The band gap of CoTa2 is 0 eV, as it is metallic.

The band gap in Li2CoSnS4 amounts to about 2.42 eV.